Experiment gives CaSi2 (R-3m, C12) a unit cell of a = 3.89 Å, c = 30.53 Å.

Experiment gives Ga2SnTa5 (I4/mcm, W5Si3 type) a unit cell of a = 10.354 Å, c = 5.179 Å.

Experiment gives SrGeOS2 (orthorhombic) a unit cell of a = 4.663 Å.

Experiment gives Mn3Ag0.5Co0.5N (Pm-3m, polycrystal, antiperovskite, 298 K) a unit cell of a = 3.942 Å.

Experiment gives Ba6NNa16 (Im-3m, 293 K) a unit cell of a = 12.527 Å.

Experiments find that PrB6 (Pm-3m, CaB6 type) has a unit cell of a = 4.135 Å.

Experiment gives VOOH (montroseite) a unit cell of a = 4.54 Å, b = 9.97 Å, c = 3.03 Å.

Experiment gives GaPO4 (powder, low-cristobalite, 298 K) a unit cell of a = 6.988 Å, b = 6.962 Å, c = 6.877 Å.